According to lab measurements, AlH3 (average value) has a formation enthalpy of -11.4 kJ/mol.